In the laboratory, Ti0.9064Cr0.0936 (Im-3m, bcc, 300 K) shows an elastic constant C11 of 133.1 GPa. According to lab measurements, Ca1.44Mg0.84Fe0.69Mn0.03Al2Si3O12 (garnet, 298 K) has an elastic constant C11 of 310.2 GPa. According to lab measurements, Pt (Fm-3m, fcc, 298 K) has an elastic constant C11 of 346.7 GPa. According to lab measurements, Mg1.86Fe1.08Ca0.06Al2Si3O12 (garnet, 298 K) has an elastic constant C11 of 301.4 GPa.